As measured, GaAs (deep acceptor, for Cu, 300 K) is found to have a defect level above the valence band of 0.15 eV. Ge (acceptor, ionization energy in p-type Ge, for Zn) was studied experimentally, and its defect level above the valence band equals 0.035 eV.